Laboratory data

composition	density (experimental) [g/cm³]
Th(SO4)2(H2O)9	2.8
Cu (wire, 293 K)	8.89
Sb (grey (metallic))	6.69
In (initial density of shock-test sample)	7.279
Ag2.58Al21.81O34 (β-Al2O3)	3.842
KClO3 (P21/m, monoclinic)	2.32
W (theoretical (fully dense))	19.35
Al10Co17Fe34Mo5Ni34 (fcc)	7.95